Reported measurements

formula, source, reflectance [%]
"Cr (film, at 301 nm)", experimental, 48.6
"Ag (film, at 250 nm, from a different source than the evaporated-film data)", experimental, 34